When Sc2FeRh5B2 (P4/mbm, ordered Ti3Co5B2 type) is measured, the Curie temperature is 450 K. Researchers measured Fe7S8 (ordered NiAs type) and found that its Curie temperature is 578 K.